Experimental results

composition & method & heat of fusion [kJ/mol] \\
\hline
Zn (hcp) & experiment & 7.387 \\
AgBr (Fm-3m, rock-salt) & experiment & 8.49 \\
HgI2 (yellow) & experiment & 18.95 \\
SrCl2 & experiment & 15.9 \\